Reported measurements

According to lab measurements, CsMg2Al5Si4O18 (powder, cordierite, 298 K) has a unit cell of a = 9.8 Å, c = 9.46 Å. In the laboratory, NiCoFeCrPd (Fm-3m, fcc, 298 K) shows a unit cell of a = 3.67 Å. In the laboratory, CeB6 (Pm-3m, cubic) shows a unit cell of a = 4.13 Å. According to lab measurements, Mg17Eu2 (P63/mmc, Ni17Th2 type) has a unit cell of a = 10.49 Å, c = 10.33 Å. In the laboratory, CaAl2Al2Si2O10(OH)2 (margarite 2M, 298 K) shows a unit cell of a = 5.13 Å. In the laboratory, Pr (hexagonal) shows a unit cell of a = 3.67 Å. According to lab measurements, Nd (293 K) has a unit cell of a = 3.66 Å, c = 11.8 Å. According to lab measurements, Li3Bi (cubic BiF3 type) has a unit cell of a = 6.72 Å. In the laboratory, LaSeF (P4/nmm, β, PbFCl type) shows a unit cell of a = 4.14 Å, c = 7.17 Å. In the laboratory, Nb0.66Hf0.34 (cubic, quenched from 1000 C) shows a unit cell of a = 3.36 Å. According to lab measurements, Cs2ZnCl4 has a unit cell of a = 9.74 Å, b = 7.39 Å, c = 12.97 Å. In the laboratory, Ca5(PO4)3Cl (chlorapatite) shows a unit cell of a = 9.63 Å, c = 6.78 Å. According to lab measurements, BaFe12O19 (P63/mmc, powder, barioferrite, natural holotype mineral) has a unit cell of a = 5.89 Å, c = 23.11 Å. In the laboratory, NaLa9Si6O26 (apatite) shows a unit cell of a = 9.69 Å, c = 7.18 Å. According to lab measurements, PtSi (MnP type (B31), Pbnm setting) has a unit cell of a = 5.93 Å, b = 5.59 Å, c = 3.6 Å. According to lab measurements, Eu5Sn3S12 (orthorhombic) has a unit cell of a = 3.91 Å, b = 20.11 Å, c = 11.45 Å.